MgSO4(H2O)6 (298 K) | measured | formation enthalpy -3085.4 kJ/mol
LaI3 (298 K) | measured | formation enthalpy -657.3 kJ/mol